Measured properties

By experiment, one obtains for VOCl (298 K) a formation enthalpy of -138.4 kcal/mol.
By experiment, one obtains for BaO a formation enthalpy of -130 kcal/mol.
By experiment, one obtains for Th2S3 (298 K) a formation enthalpy of -259 kcal/mol.
Measurements on GeO2 (crystalline) yield a formation enthalpy of -138.7 kcal/mol.
Measurements on CeSi2 (298 K) yield a formation enthalpy of -50 kcal/mol.
By experiment, one obtains for CaS a formation enthalpy of -114 kcal/mol.
Measurements on AlP (298 K) yield a formation enthalpy of -39.3 kcal/mol.
Measurements on CuF2 (298.15 K) yield a formation enthalpy of -128.8 kcal/mol.
By experiment, one obtains for FeOOH (α, goethite) a formation enthalpy of -133.6 kcal/mol.
Measurements on NaF (from solid metal and gaseous halogen) yield a formation enthalpy of -136 kcal/mol.
Measurements on RuO2 (P42/mnm, rutile, 298 K) yield a formation enthalpy of -72.8 kcal/mol.
Measurements on LiAlH4 (298 K) yield a formation enthalpy of -25.74 kcal/mol.
By experiment, one obtains for ClF2PF6 (298 K) a formation enthalpy of -436.7 kcal/mol.
By experiment, one obtains for BaF2 (298 K) a formation enthalpy of -288.9 kcal/mol.
By experiment, one obtains for MnSO4 (291 K) a formation enthalpy of -251.2 kcal/mol.
Measurements on MoO2 (298 K) yield a formation enthalpy of -143 kcal/mol.
By experiment, one obtains for Ni3P (298 K) a formation enthalpy of -52.57 kcal/mol.
Measurements on KO3 (298 K) yield a formation enthalpy of -62.2 kcal/mol.
By experiment, one obtains for Nd2S3 (298 K) a formation enthalpy of -276 kcal/mol.
By experiment, one obtains for Ho2O3 (cubic, 298 K) a formation enthalpy of -449.5 kcal/mol.
Measurements on BN (hexagonal, 298 K) yield a formation enthalpy of -60.2 kcal/mol.
By experiment, one obtains for NH4ClO4 (solid, 298 K) a formation enthalpy of -69.4 kcal/mol.
Measurements on CuCl2 yield a formation enthalpy of -51.4 kcal/mol.
Measurements on TiF4 (298 K) yield a formation enthalpy of -393.6 kcal/mol.
By experiment, one obtains for MnO (298 K) a formation enthalpy of -93 kcal/mol.
By experiment, one obtains for IBr (298 K) a formation enthalpy of -2.5 kcal/mol.
Measurements on Nd2(SO4)3(H2O)8 (298 K) yield a formation enthalpy of -1513.1 kcal/mol.
By experiment, one obtains for Bi2O3 (monoclinic, 298 K) a formation enthalpy of -136.4 kcal/mol.
Measurements on ICl (298 K) yield a formation enthalpy of -8 kcal/mol.
Measurements on Sb2(SO4)3 (298 K) yield a formation enthalpy of -575.3 kcal/mol.
By experiment, one obtains for BiF3 (298 K) a formation enthalpy of -211 kcal/mol.
Measurements on ScF3 (298 K) yield a formation enthalpy of -389.4 kcal/mol.